Rb (Im-3m, bcc, sublimation enthalpy at 298 K, 298 K) | lab-measured | cohesive energy 81 kJ/mol
Os (atomization enthalpy at 25 C, 298 K) | lab-measured | cohesive energy 787 kJ/mol
Tc (hcp, standard enthalpy of atomisation, 298 K) | lab-measured | cohesive energy 677 kJ/mol
Kr (fcc, extrapolated to 0 K and zero pressure, 0 K) | lab-measured | cohesive energy 11 kJ/mol
C (formation enthalpy of monatomic gas, from the standard state) | lab-measured | cohesive energy 717 kJ/mol
Tm (P63/mmc, A3) | lab-measured | cohesive energy 233 kJ/mol
Bi (R-3m, enthalpy of atomisation) | lab-measured | cohesive energy 210 kJ/mol
Ho (enthalpy of atomization) | lab-measured | cohesive energy 301 kJ/mol
C (enthalpy of atomization at 298 K, 298 K) | lab-measured | cohesive energy 715 kJ/mol
Mg (hcp, atomization enthalpy at 298 K, 298 K) | lab-measured | cohesive energy 149 kJ/mol
Si (heat of atomization) | lab-measured | cohesive energy 456 kJ/mol
B (atomization enthalpy at 298 K, not 0 K, 298 K) | lab-measured | cohesive energy 565 kJ/mol
Li (heat of sublimation at 0 K, 0 K) | lab-measured | cohesive energy 160 kJ/mol
Ca (sublimation enthalpy, standard state) | lab-measured | cohesive energy 177 kJ/mol
W (enthalpy of atomization) | lab-measured | cohesive energy 844 kJ/mol
Mg (atomization enthalpy at 298 K, 298 K) | lab-measured | cohesive energy 148 kJ/mol
C (graphite, heat of sublimation at 25 C, 298 K) | lab-measured | cohesive energy 712 kJ/mol
Li (Im-3m, bcc) | lab-measured | cohesive energy 158 kJ/mol
Cu (atomisation enthalpy at 298.15 K, 298 K) | lab-measured | cohesive energy 338 kJ/mol
Au (standard atomisation enthalpy at 298 K, 298.15 K) | lab-measured | cohesive energy 347 kJ/mol
Zn (heat of atomization at 298 K, 298 K) | lab-measured | cohesive energy 131 kJ/mol
Mn (enthalpy of atomisation at 298 K, from standard state, 298 K) | lab-measured | cohesive energy 283 kJ/mol
Sc (sublimation enthalpy to atoms at 298 K, 298 K) | lab-measured | cohesive energy 378 kJ/mol
Ag (enthalpy of atomization at room temperature, 298 K) | lab-measured | cohesive energy 285 kJ/mol
B (atomization enthalpy at 298 K, 298 K) | lab-measured | cohesive energy 590 kJ/mol
Ca (standard enthalpy of atomisation, 298 K) | lab-measured | cohesive energy 179 kJ/mol
Mg (hcp, atomization enthalpy at 298 K, 298 K) | lab-measured | cohesive energy 148 kJ/mol
Pb (sublimation enthalpy) | lab-measured | cohesive energy 196 kJ/mol
Ag (Fm-3m, fcc, standard enthalpy of atomisation, 298 K) | lab-measured | cohesive energy 285 kJ/mol
Nd (heat of sublimation) | lab-measured | cohesive energy 328 kJ/mol
Mn | lab-measured | cohesive energy 282 kJ/mol
P (white, 298 K) | lab-measured | cohesive energy 315 kJ/mol